formula & method & unit cell \\
\hline
HgGa2S4 (chalcopyrite type) & experiment & a = 5.511 Å \\
CsNiF3 (BaNiO3 type) & experiment & a = 6.23 Å, c = 5.22 Å \\
Tl0.64Pb0.2Bi0.16Sr2Ca2Cu3O9 (ceramic, 1223, nominal Tl:Pb:Bi ratio) & experiment & a = 3.819 Å, c = 15.291 Å \\
CuHgSeCl (orthorhombic) & experiment & a = 6.944 Å, b = 12.756 Å, c = 4.253 Å \\